Values from experiment

Au ((110) face, at 563.5 nm, electropolished) | lab-measured | extinction coefficient 2.54